Reported measurements

By experiment, one obtains for Pu2O2S a density of 9.9 g/cm³.
Measurements on ZnSO4(H2O)7 (orthorhombic, 293 K) yield a density of 2 g/cm³.
Measurements on Pt (Fm-3m, fcc, calculated from cell) yield a density of 21 g/cm³.
By experiment, one obtains for SiC (ceramic, sintered, 773 K) a density of 3.1 g/cm³.
Measurements on TiB2 (ceramic, commercial tile, bulk density) yield a density of 4.5 g/cm³.
Measurements on O2 (solid) yield a density of 1.4 g/cm³.
Measurements on NH4NO2 (solid, from specific gravity, 293 K) yield a density of 1.7 g/cm³.
Measurements on Bi (printed as specific gravity) yield a density of 9.8 g/cm³.
Measurements on K2TiF6 (P-3m1, trigonal) yield a density of 3 g/cm³.
By experiment, one obtains for CsV3(H2O)2(B2P4O16(OH)4) (monoclinic) a density of 3.2 g/cm³.
Measurements on U2Mn3Si5 (P4/mnc, tetragonal, directly measured, not X-ray) yield a density of 8.4 g/cm³.
By experiment, one obtains for IrBr3 (monoclinic, 298 K) a density of 6.8 g/cm³.
Measurements on Cu (oxygen-free copper, 99.9%, 293 K) yield a density of 8.9 g/cm³.
Measurements on KH2PO4 yield a density of 2.3 g/cm³.
By experiment, one obtains for BaCdSb2 (I4/mmm, SrZnBi2 type, X-ray density) a density of 6.6 g/cm³.
By experiment, one obtains for MoN (hexagonal, theoretical (full) density) a density of 9.2 g/cm³.